Measured properties

| compound | melting point [°C], lab-measured |
|---|---|
| Pu2S3 | 1730 |
| Fe (delta) | 1536 |
| H2O (ice, at 1 atm) | 0.003 |
| Cu3Sb (hexagonal) | 687 |
| CoCl2 | 720 |
| Ag0.990Cd0.010 | 959 |
| ZnLa2S4 (orthorhombic, incongruent) | 1635 |
| HI | -53.6 |
| Ag8GeS6 (high argyrodite) | 955 |
| LiI (NaCl type) | 469 |
| Rb | 39.31 |
| GdCrO3 (perovskite, congruent) | 2350 |
| Kr (solid, triple point, 73.2 kPa) | -157.38 |
| Gd2Ge2O7 | 1770 |
| LiTbF4 (incongruent) | 790 |
| KHfF5 | 435 |